Experiment gives SrTiO3 (Pm-3m, perovskite) a linear thermal expansion coefficient of 8.63 10⁻⁶/K.

Experiments find that Pd (Fm-3m, fcc, 273 to 773 K) has a linear thermal expansion coefficient of 12.8 10⁻⁶/K.

Experiments find that Y3Fe3.8Al1.2O12 (polycrystal, garnet, 298 K) has a linear thermal expansion coefficient of 8.3 10⁻⁶/K.

Experiments find that Cu (Fm-3m, fcc, 293 K) has a linear thermal expansion coefficient of 16.6 10⁻⁶/K.

Experiment gives LiAlO2 (298 to 1273 K) a linear thermal expansion coefficient of 12.42 10⁻⁶/K.

Experiments find that Al2O3 (ceramic, 99.5% alumina) has a linear thermal expansion coefficient of 8.8 10⁻⁶/K.

Experiment gives Mg2Sn (850 K) a linear thermal expansion coefficient of 17.9 10⁻⁶/K.

Experiments find that Bi (290 to 373 K) has a linear thermal expansion coefficient of 13.45 10⁻⁶/K.

Experiment gives Al2O3 (ceramic, technical ceramic C799, density 3.7 g/cm3) a linear thermal expansion coefficient of 7 10⁻⁶/K.

Experiments find that NaBr (Fm-3m, NaCl structure, 300 K) has a linear thermal expansion coefficient of 41.9 10⁻⁶/K.

Experiment gives Li2SiO3 (293 to 873 K) a linear thermal expansion coefficient of 11 10⁻⁶/K.

Experiments find that TiC (2773 K) has a linear thermal expansion coefficient of 9.7 10⁻⁶/K.

Experiments find that C (polycrystal, diamond, CVD, high optical quality, 473 K) has a linear thermal expansion coefficient of 2 10⁻⁶/K.

Experiment gives NdOs4P12 (Im-3, skutterudite, 100 to 300 K) a linear thermal expansion coefficient of 5.8 10⁻⁶/K.

Experiment gives Al6Si2O13 (ceramic, mullite, mean up to 1500 C) a linear thermal expansion coefficient of 5.6 10⁻⁶/K.

Experiments find that BeAl2O4 (Pnma, chrysoberyl, Cr-doped (alexandrite), along Y) has a linear thermal expansion coefficient of 4.4 10⁻⁶/K.

Experiments find that Pt (at 273 or 293 K) has a linear thermal expansion coefficient of 8.9 10⁻⁶/K.

Experiments find that Al2O3 (ceramic, alpha, about 5% porosity, slip-cast and sintered, 1573 K) has a linear thermal expansion coefficient of 10 10⁻⁶/K.

Experiments find that Pd (approximate, 298 K) has a linear thermal expansion coefficient of 11 10⁻⁶/K.

Experiments find that Cu1.8Zn0.2V2O7 (β, monoclinic, one third of unit-cell volume expansion, 200 to 700 K) has a linear thermal expansion coefficient of -5 10⁻⁶/K.

Experiment gives Mg (373 K) a linear thermal expansion coefficient of 26.9 10⁻⁶/K.

Experiment gives Mg2Al4Si5O18 (powder, cordierite, mean linear, relatively pure natural cordierite prefired at 1100 C, 293 to 373 K) a linear thermal expansion coefficient of 0.6 10⁻⁶/K.

Experiment gives Mn3Zn0.5Sn0.5N0.85C0.1B0.05 (298 K) a linear thermal expansion coefficient of -30 10⁻⁶/K.

Experiments find that Al (273 to 473 K) has a linear thermal expansion coefficient of 24.7 10⁻⁶/K.

Experiments find that Be (P63/mmc, hcp, 298 to 373 K) has a linear thermal expansion coefficient of 11.5 10⁻⁶/K.

Experiments find that CaF2 (Fm-3m, fluorite, 250 K) has a linear thermal expansion coefficient of 18.9 10⁻⁶/K.

Experiments find that Ni (commercially pure, Nickel 200, 298 to 373 K) has a linear thermal expansion coefficient of 13.2 10⁻⁶/K.

Experiments find that Y (in the basal plane, 600 K) has a linear thermal expansion coefficient of 5.6 10⁻⁶/K.

Experiments find that CsBr (cubic) has a linear thermal expansion coefficient of 47.2 10⁻⁶/K.

Experiment gives UN a linear thermal expansion coefficient of 9.72 10⁻⁶/K.

Experiments find that Rh (298 K) has a linear thermal expansion coefficient of 7.92 10⁻⁶/K.

Experiments find that Cs2CuCl2Br2 (powder, along b, 275 K) has a linear thermal expansion coefficient of 59.4 10⁻⁶/K.